| formula | resistivity [μΩ cm], experimental |
|---|---|
| Cu (cable conductor metal, standard value, 293 K) | 1.7241 |
| Mo | 5 |
| Cu0.256Au0.744 (10 wt% Cu, 350 K) | 11.31 |
| Ni (273 K) | 5.9 |
| C (P63/mmc, polycrystal, graphite, pressure-annealed pyrolytic graphite, resistance ratio 12.3, zero field, in the basal plane, 300 K) | 52 |
| Zr80Rh20 (amorphous, film, 300 K) | 171 |
| Cs (bulk, 293 K) | 22 |
| Tm | 66.7 |
| NbB (orthorhombic, electron-beam melted) | 9.72 |
| Pt (conductivity, 99.9% purity) | 10.6 |
| K (Im-3m, bcc, residual resistivity subtracted, 295 K) | 7.19 |
| TiN | 21.7 |
| Pb (residual resistivity subtracted, 80 K) | 4.97 |
| Os (293 K) | 9.17 |
| Ag (293 K) | 1.629 |
| Cu0.706Zn0.294 (70 wt% Cu, 100 K) | 4.08 |
| Au (573 K) | 4.55 |
| Fe0.938Si0.062 (3.2 wt% Si, grain-oriented alloy) | 48 |
| Cu0.90Ni0.10 (293 K) | 14.1 |
| VC0.88 (porous sample, corrected for porosity, 77 K) | 9.33 |
| Co (hexagonal, in the basal plane, 298 K) | 5.5 |
| Pa (300 K) | 15 |
| Pt (electrical conductivity, interconnect wire) | 10.6 |
| Ag (1023 K) | 6.65 |
| Cd (hcp, electrical conductivity, 273 K) | 7.14 |
| Pd (600 K) | 21.1 |
| Np (293 K) | 122.1 |
| TaC (298 K) | 42.1 |
| Fe (Im-3m, polycrystal, bcc, high-purity vacuum-melted iron, 477 K) | 21.74 |
| Fe5Co70Si15B10 (amorphous) | 180 |
| Al (Fm-3m, fcc, at 20-25 C, 298 K) | 2.7 |
| Mo (2000 K) | 53.3 |